[experimental] Ru (3s, for Ru): core-level binding energy = 586.1 eV
[experimental] Ni (2p3/2, C 1s reference 284.6 eV, for Ni): core-level binding energy = 852.7 eV
[experimental] LiNi0.8Co0.1Mn0.1O2 (2p3/2, fitted Ni3+ component, C 1s = 284.6 eV, for Ni): core-level binding energy = 855.4 eV
[experimental] Sb (polycrystal, 4d3/2, relative to Fermi level, for Sb): core-level binding energy = 33.4 eV
[experimental] Cu2ZnSnS4 (film, 2p1/2; grown by SILAR, for Zn): core-level binding energy = 1045 eV
[experimental] BiOCl (powder, 4f5/2, for Bi): core-level binding energy = 164.4 eV
[experimental] K (Im-3m, (110) face, bcc, 3p, bulk component, for K): core-level binding energy = 18.354 eV
[experimental] Os (powder, 4f7/2, referenced to C 1s at 285 eV, for Os): core-level binding energy = 50.7 eV
[experimental] Mo (3d5/2, for Mo): core-level binding energy = 227.9 eV
[experimental] LiNi0.79Co0.1Mn0.1Cr0.01O2 (2p3/2, fitted Ni2+ component, C 1s = 284.6 eV, for Ni): core-level binding energy = 853.9 eV
[experimental] SrTiO3 (film, 3d peak, 100 A film on n-type Si, for Sr): core-level binding energy = 134.2 eV
[experimental] Rh (4s1/2, for Rh): core-level binding energy = 81 eV
[experimental] Ti2O3 (film, Ti 2p3/2, Ti3+ component fitted in mixed-oxide micro-arc oxidation coating, for Ti): core-level binding energy = 457.3 eV
[experimental] Al2O3 (Al 2p3/2, literature value used as energy reference, for Al): core-level binding energy = 74.3 eV
[experimental] Ni (3s main peak, for Ni): core-level binding energy = 110 eV
[experimental] CoF2 (2p3/2, for Co): core-level binding energy = 782.6 eV
[experimental] In (4d5/2, for In): core-level binding energy = 16.74 eV
[experimental] Cr (2p1/2, for Cr): core-level binding energy = 583.6 eV
[experimental] Fe (2p3/2, for Fe): core-level binding energy = 707.2 eV
[experimental] CsPbBr3 (film, 3d5/2, for Br): core-level binding energy = 68.3 eV
[experimental] FeO (2p3/2, for Fe): core-level binding energy = 710.3 eV
[experimental] W2N (film, fcc, 4f5/2, in W-Si-N film with 2.6 at.% Si, for W): core-level binding energy = 34.9 eV
[experimental] AgCl (powder, 3d3/2, for Ag): core-level binding energy = 373.6 eV
[experimental] Na3PO4 (P 2p, referenced to C 1s at 285.0 eV, for P): core-level binding energy = 132.4 eV
[experimental] Cr (3p3/2, relative to Fermi level, for Cr): core-level binding energy = 42.2 eV
[experimental] Ho (3d3/2, for Ho): core-level binding energy = 1391 eV
[experimental] Na2SnO3 (3d5/2, for Sn): core-level binding energy = 486.2 eV
[experimental] In (3p1/2, for In): core-level binding energy = 702 eV
[experimental] C3N4 (powder, graphitic, 1s, sp2 nitrogen in C=N-C, for N, 298 K): core-level binding energy = 398.6 eV
[experimental] PbZrO3 (film, Pb 4f5/2 (higher-energy peak of doublet), film not fully crystallised, for Pb): core-level binding energy = 143.5 eV
[experimental] As (3d5/2, elemental As on chemically cleaned InGaAs surface, for As): core-level binding energy = 41.7 eV
[experimental] BaZrO3 (1s, C1s at 285.0 eV, for O): core-level binding energy = 529.5 eV